Reported measurements

## SiC (ceramic, commercial armor ceramic)
Experimental results
density: 3.2 g/cm³

## C (P63/mmc, graphite, ideal X-ray density)
Experimental results
density: 2.266 g/cm³

## Bi3Te2 (wehrlite)
Experimental results
density: 8.41 g/cm³

## BaSn2S5 (orthorhombic)
Experimental results
density: 4.407 g/cm³

## TiB2 (hexagonal)
Experimental results
density: 4.45 g/cm³

## SiO2 (amorphous, typical value, 293 K)
Experimental results
density: 2.2 g/cm³

## AgPbSb3S6 (andorite)
Experimental results
density: 5.31 g/cm³

## Fe (Im-3m, α, from unit cell)
Experimental results
density: 7.873 g/cm³